By experiment, one obtains for Fe0.05Ti0.95 (polycrystal, for Nb, 1123 to 1533 K) an activation energy of diffusion of 34.9 kcal/mol.
By experiment, one obtains for NaAlSi2O6(H2O) (analcime, intracrystalline water self-diffusion, near saturation, for H2O) an activation energy of diffusion of 17 kcal/mol.
By experiment, one obtains for Ni (γ, 0-0.1 wt% C, for C, 1123 to 1373 K) an activation energy of diffusion of 35.67 kcal/mol.
By experiment, one obtains for Na2Si3O7 (amorphous, glass, self-diffusion, for Na, 623 to 773 K) an activation energy of diffusion of 19.5 kcal/mol.
By experiment, one obtains for ZrC0.70 (for C, 2500 to 3100 K) an activation energy of diffusion of 164 kcal/mol.
By experiment, one obtains for KAl11O17 (P63/mmc, beta alumina, for K, 473 to 673 K) an activation energy of diffusion of 5.36 kcal/mol.
By experiment, one obtains for Fe (Fm-3m, γ, for B, 1223 to 1573 K) an activation energy of diffusion of 21.6 kcal/mol.
By experiment, one obtains for Fe0.95Si0.05 (α, chemical interdiffusion, for Si, 1073 to 1673 K) an activation energy of diffusion of 59.1 kcal/mol.
Measurements on Pb0.8Tl0.2 (for Tl, 480 to 598 K) yield an activation energy of diffusion of 23.78 kcal/mol.
Measurements on Ni0.948Cr0.052 (for C, 873 to 1173 K) yield an activation energy of diffusion of 37 kcal/mol.
Measurements on Al (for H, 743 to 863 K) yield an activation energy of diffusion of 10.9 kcal/mol.
Measurements on KCl (for He, 353 to 523 K) yield an activation energy of diffusion of 9 kcal/mol.
By experiment, one obtains for Cu0.795Sn0.205 (for Sn, 713 to 848 K) an activation energy of diffusion of 49.7 kcal/mol.
Measurements on Mg (P63/mmc, hcp, first of two lattice directions, for Mg) yield an activation energy of diffusion of 32.2 kcal/mol.
Measurements on Ni0.957Co0.043 (for Ni, 1486 to 1641 K) yield an activation energy of diffusion of 68 kcal/mol.
Measurements on Fe (α and δ, single fit to α and δ regions, for Fe) yield an activation energy of diffusion of 55.8 kcal/mol.
By experiment, one obtains for Pt (chemical diffusion, 0-14.9 at% Ni, for Ni, 1316 to 1674 K) an activation energy of diffusion of 43.1 kcal/mol.
Measurements on Cu0.92Al0.08 (for Al) yield an activation energy of diffusion of 43 kcal/mol.
By experiment, one obtains for K (Im-3m, bcc, for K, 279 to 326 K) an activation energy of diffusion of 9.36 kcal/mol.
By experiment, one obtains for Mo0.8W0.2 (polycrystal, for W, 1673 to 2673 K) an activation energy of diffusion of 74.6 kcal/mol.
By experiment, one obtains for Ag0.864Cd0.136 (for Ag, 831 to 1123 K) an activation energy of diffusion of 40.96 kcal/mol.
Measurements on Ni0.948Cr0.052 (for C, 773 to 1073 K) yield an activation energy of diffusion of 37 kcal/mol.
By experiment, one obtains for W2C (from permeation, around 2000 K, for C, 2000 K) an activation energy of diffusion of 108 kcal/mol.
Measurements on Fe (Im-3m, alpha, chemical diffusion, for Ti, 1348 to 1498 K) yield an activation energy of diffusion of 59.2 kcal/mol.